By experiment, one obtains for Bi (printed as conductivity, 423 K) a resistivity of 192 μΩ cm.
Measurements on Eu (ideal, residual resistivity subtracted, 273 K) yield a resistivity of 86 μΩ cm.
By experiment, one obtains for Fe (amorphous, 4.2 K) a resistivity of 90 μΩ cm.
Measurements on NbC (298 K) yield a resistivity of 51.1 μΩ cm.
Measurements on NbCoSb (F-43m, polycrystal, 6.2e+21 carriers per cm³, half-Heusler, hot pressed at 1050 C, 94% dense, 298 K) yield a resistivity of 292 μΩ cm.
Measurements on TaN (ε, hexagonal B35) yield a resistivity of 128 μΩ cm.
Measurements on Li (residual resistivity subtracted, 150 K) yield a resistivity of 3.708 μΩ cm.
Measurements on MoSi2 (298 K) yield a resistivity of 25 μΩ cm.
Measurements on Ni (electrical conductivity, 300 K) yield a resistivity of 6.67 μΩ cm.
Measurements on Ti (electrical conductivity, 298 K) yield a resistivity of 43.5 μΩ cm.
Measurements on Ag (conductivity, fine silver) yield a resistivity of 1.67 μΩ cm.
By experiment, one obtains for Co90Zr9Cr1 (film, 140 Å thick) a resistivity of 95 μΩ cm.
Measurements on Co (ideal, residual resistivity subtracted, 250 K) yield a resistivity of 4.5 μΩ cm.
Measurements on Pd0.603Ag0.397 yield a resistivity of 41.7 μΩ cm.
By experiment, one obtains for Ca (Fm-3m, fcc, electrical conductivity, 300 K) a resistivity of 3.6 μΩ cm.
Measurements on MgB2 (P6/mmm, AlB2 type, clean sample, 300 K) yield a resistivity of 10 μΩ cm.